composition	monoclinic angle β (experimental) [°]
ThTi2O6 (β, brannerite)	118.64
Ba5Si8O21 (monoclinic)	98.199
W20O58 (monoclinic)	94.72
PBH3(NH2)3	100.3
KFe0.75Mg2.25AlSi3O10(OH)2 (powder, biotite)	99.93
Ca2Cu(UO2)(CO3)4(H2O)6 (voglite)	104
PbZr0.52Ti0.48O3 (ceramic, monoclinic perovskite, 20 K)	90.53
FeAsTe (arsenopyrite type, 298 K)	113.6
Pb3As5S10 (rathite III)	90
K6Cu2B4P8O28(OH)6 (monoclinic)	112.29
Lu2(OH)4SO4 (powder)	99.962
InTeI (monoclinic)	94.3
K2EuGeSe5 (monoclinic, 167 K)	91.195
HoRb(PO3)4 (type IV)	106.28
Y5S7 (monoclinic)	104.82
RbSn2F5 (monoclinic)	90.07